Laboratory data

- Si ((100) face, n-type Si, polycrystalline silicide, with VSi2): Schottky barrier for electrons (measured) 0.63 eV
- GaAs ((110) face, in situ cleaved, n-type, with Ag): Schottky barrier for electrons (measured) 0.82 eV
- GaAs (n-type, amorphous alloy contact, as-sputtered, with Ir56Ta44): Schottky barrier for electrons (measured) 0.79 eV
- GaAs ((110) face, air-exposed surface with interfacial oxide, annealed at 370 C, with Cr): Schottky barrier for electrons (measured) 0.76 eV
- Si (n-type, zero bias, with Ag, 298 K): Schottky barrier for electrons (measured) 0.78 eV
- GaSb (vacuum cleaved, with Au, 300 K): Schottky barrier for electrons (measured) 0.6 eV
- ZnSe (Ni/Au contact, vapour-phase-grown ZnSe, with Ni): Schottky barrier for electrons (measured) 1.49 eV
- GaAs ((100) face, n-type, no interlayer, with Mn): Schottky barrier for electrons (measured) 0.82 eV
- GaAs ((110) face, n-type, UHV-cleaved, metal deposited in situ, with Au): Schottky barrier for electrons (measured) 0.92 eV
- SiC (R3m, 15R, n-type, terraced surface, with Au): Schottky barrier for electrons (measured) 1.45 eV
- GaSb ((110) face, in situ cleaved, n-type, with Sb): Schottky barrier for electrons (measured) 0.47 eV
- In0.1Ga0.9N (film, 6e+17 carriers per cm³, n-type, as-deposited contact, with Ir): Schottky barrier for electrons (measured) 1.17 eV